Laboratory data

| composition | heat capacity [J/(mol K)], lab-measured |
|---|---|
| Ag (273 to 303 K) | 25.48 |
| WOCl4 (298 K) | 146 |
| Y (hexagonal) | 25.8 |
| LiFeO2 (296.01 K) | 82.64 |
| K3Al5(PO4)8H6(H2O)18 (potassium taranakite, 298 K) | 1482.4 |
| Te (mean over the range, 273 to 373 K) | 26.2 |
| CdS (P63mc, wurtzite, 298 K) | 47.4 |
| Cr2O3 (273 K) | 107 |
| Be(OH)2 (α) | 65.674 |
| PuTe (298 K) | 73.1 |
| SiC (beta, 298 K) | 26.84 |
| P (red, 298 K) | 21.1 |